{"formula": "Si (singly negative defect contribution to intrinsic diffusivity, for Sb)", "source": "lab-measured", "diffusion prefactor D0 [cm²/s]": 13}
{"formula": "InSb (self-diffusion, shallow part of profile, for Sb)", "source": "lab-measured", "diffusion prefactor D0 [cm²/s]": 3.1e+13}
{"formula": "U0.05Zr0.95 (γ, chemical interdiffusion, for U-Zr, 1223 to 1348 K)", "source": "lab-measured", "diffusion prefactor D0 [cm²/s]": 0.087}
{"formula": "Pd (fcc, dilute limit, for D)", "source": "lab-measured", "diffusion prefactor D0 [cm²/s]": 0.0017}
{"formula": "Th (polycrystal, β, for Ni, 1613 to 1898 K)", "source": "lab-measured", "diffusion prefactor D0 [cm²/s]": 0.0004}
{"formula": "Au0.525Cd0.475 (for Cd, 643 to 843 K)", "source": "lab-measured", "diffusion prefactor D0 [cm²/s]": 1.36}
{"formula": "Fe3O4 (magnetite, mean composition Fe2.993O4, in argon with water vapour, for Fe, 1072 to 1260 K)", "source": "lab-measured", "diffusion prefactor D0 [cm²/s]": 5.2}
{"formula": "GaSb (for Sn)", "source": "lab-measured", "diffusion prefactor D0 [cm²/s]": 2e-05}
{"formula": "Mg2SiO4 (forsterite, for O)", "source": "lab-measured", "diffusion prefactor D0 [cm²/s]": 1.6}
{"formula": "ZnO (ceramic, sintered pellets, in air, for Zn, 928 to 1643 K)", "source": "lab-measured", "diffusion prefactor D0 [cm²/s]": 3.5}
{"formula": "Fe (Fm-3m, austenite (γ, fcc), for Cr)", "source": "lab-measured", "diffusion prefactor D0 [cm²/s]": 10}
{"formula": "Cu2S (for Cu, 623 to 823 K)", "source": "lab-measured", "diffusion prefactor D0 [cm²/s]": 0.014}